Reported measurements

[experimental] Ti0.45V0.5Zr0.05 (polycrystal, β, as-cast): superconducting temperature = 7 K
[experimental] U0.9853Gd0.0147Be13: superconducting temperature = 0.42 K
[experimental] Pr1.84Ce0.16CuO4 (electron-doped, slightly oxygen-deficient (O4-delta, delta unspecified)): superconducting temperature = 16 K
[experimental] Ta3Si (Pm-3n, A15, made by explosive compression): superconducting temperature = 8.6 K
[experimental] BiLi (P4/mmm, α, L1_0): superconducting temperature = 2.47 K
[experimental] Y0.7Th0.3C1.58 (I-43d, sesquicarbide, Pu2C3 type): superconducting temperature = 17 K
[experimental] La0.91Ba1.82Cu3O7 (La-123 structure): superconducting temperature = 53.2 K
[experimental] YBa2Cu3O6.85 (orthorhombic Y-123, optimum oxygen content): superconducting temperature = 94 K